- SiO0.47N0.49 (film, at 248 nm): refractive index (experimental) 2.2127
- CaCO3 (R-3c, calcite, lower of the two principal indices, least principal value): refractive index (experimental) 1.49
- HIO3 (at 450 nm, α, least principal value): refractive index (experimental) 1.8798
- NaAl3(PO4)2(OH)4 (at 589 nm, brazilianite, greatest principal value): refractive index (experimental) 1.624
- ZnS (at 4300 nm): refractive index (experimental) 2.26
- Ag3SbS3 (R3c, pyrargyrite, along c): refractive index (experimental) 2.881
- BaSO4 (at 589 nm, barite, middle principal value, 473 K): refractive index (experimental) 1.6347
- Na4Al3Si3O12Cl (at 589 nm, sodalite, natural, white): refractive index (experimental) 1.4833
- CaCO3 (R-3c, at 1749 nm, calcite, along c): refractive index (experimental) 1.4764
- CaAl2O4 (at 589 nm, greatest principal value): refractive index (experimental) 1.661
- KI (at 486.1 nm): refractive index (experimental) 1.6853
- CaB3O5(OH) (P21/c, at 589 nm, fabianite, least principal value): refractive index (experimental) 1.6085
- LiNbO3 (at 3390 nm, along c): refractive index (experimental) 2.081
- Mn13Al4Sb2Si2O28 (C2/m, at 589 nm, katoptrite, greatest principal value): refractive index (experimental) 1.95
- Na1.67Mg0.67Al10.33O17 (β''-alumina, along c): refractive index (experimental) 1.637
- PbCl2 (film, mean over transparent range 0.3-14 um): refractive index (experimental) 1.9
- SiO2 (at 2000 nm, quartz, in the basal plane): refractive index (experimental) 1.52
- ZnMnFe2Fe(OH)2(H2O)7(PO4)3(H2O)2 (at 589 nm, schoonerite, greatest principal value): refractive index (experimental) 1.683
- Rh (at 590 nm): refractive index (experimental) 2.05
- Mg3Si4O10(OH)2 (at 589 nm, talc, single value): refractive index (experimental) 1.57
- Y2O3 (film, at 550 nm, wavelength approximate): refractive index (experimental) 1.87
- ZnGeP2 (I-42d, at 2000 nm, along c): refractive index (experimental) 3.1889
- CaF2 (at 587.6 nm, fluorite, relative to air, 293 K): refractive index (experimental) 1.4339
- MgO (polycrystal, at 9000 nm, hot-pressed): refractive index (experimental) 1.406